Measured properties

Na2BeCl4 (incongruent) was studied experimentally, and its melting point equals 315 °C.
As measured, Pt0.970Au0.030 (solidus) is found to have a melting point of 1740 °C.